Values from experiment

formula	saturation moment per atom (experimental) [μB]
Y3Fe4.6Mn0.4O11.6F0.4 (Ia-3d, garnet, 0 K)	0.25
Fe (given as unpaired electrons per atom)	2.2
La0.95Sr0.05MnO3 (R-3c, polycrystal, rhombohedral perovskite, 10 K)	0.64
Ni (bulk)	0.6
Fe (spin part only, orbital moment excluded)	2.1
BaFe12O19 (M-type hexaferrite, magnetoplumbite)	0.62
Sc2FeRh5B2 (maximum measured value, 1.7 K)	0.33
GdCo12B6	0.088
ZnMnF6 (R-3, LiSbF6 type, 4.2 K)	0.36
Ni (at absolute zero)	0.61
Ba2Co2Fe12O22 (Y-type hexaferrite)	0.28
Li0.5Fe0.5Rh2O4 (spinel)	0.014
Ba2Ni2Fe12O22 (Y-type hexaferrite)	0.17
Ni (Fm-3m, fcc)	0.6
Na5V3F14 (chiolite, 4.2 K)	0.088
ErRh4B4 (saturation moment, printed per Er)	0.94
Ni98.75Cr0.25C1	0.56
Pd0.9972Fe0.0028	0.035
Co0.966W0.034 (10 wt% W, extrapolated to 0 K from 23 C, 0 K)	1.5
HoFe0.8Mn1.2 (Fd-3m, powder, C15 (MgCu2 type), 4.2 K)	2.6
NiPdF6 (4.2 K)	0.18
Tb (P63/mmc, hcp)	9.3
Fe (α)	2.2
NiFeVO4 (spinel, 0 K)	0.1